Measured properties

## GaN (P63mc, wurtzite, extrapolated to 0 K, 0 K)
Measured results
band gap: 3.51 eV

## Zn2Mo3O8
Measured results
band gap: 1.9 eV

## GaN
Measured results
band gap: 3.34 eV

## GaP (cubic, 300 K)
Measured results
band gap: 2.27 eV

## Mg2Sn (Fm-3m)
Measured results
band gap: 0.23 eV

## Cs6Sn2Se4(PSe5)2 (triclinic)
Measured results
band gap: 2.09 eV

## B
Measured results
band gap: 1.45 eV

## AlSb (300 K)
Measured results
band gap: 1.61 eV

## MgF2
Measured results
band gap: 12.2 eV

## PbO (Pbcm, massicot)
Measured results
band gap: 2.8 eV

## Se (amorphous, electrical gap, larger than optical edge, electrical conductivity)
Measured results
band gap: 2.31 eV

## HfO2 (film, from sum of electron and hole barriers to Si; equals lowest photoconductivity threshold, internal photoemission)
Measured results
band gap: 5.6 eV

## BiSCl (Pnma, SbSI type)
Measured results
band gap: 1.89 eV

## BN (hBN, apparently direct from luminescence, optical absorption and cathodoluminescence)
Measured results
band gap: 5.97 eV

## SiC (R3m, 15R, excitonic gap, 4 K)
Measured results
band gap: 2.99 eV

## Se (indirect, 298 K)
Measured results
band gap: 1.85 eV

## Rb2ZnSn3S8 (α, triclinic)
Measured results
band gap: 2.94 eV

## GaAs (F-43m, zincblende, 300 K)
Measured results
band gap: 1.44 eV

## Xe (solid, ionization to conduction band bottom)
Measured results
band gap: 9.28 eV

## ZnSe
Measured results
band gap: 2.87 eV

## ZnTiO3
Measured results
band gap: 3.06 eV

## Bi0.5In0.5TaO4 (solid-state-reacted photocatalyst, approximate)
Measured results
band gap: 2.71 eV

## SrTiO3 (298 K)
Measured results
band gap: 3.2 eV

## AlSb (linear extrapolation to 0 K)
Measured results
band gap: 1.6 eV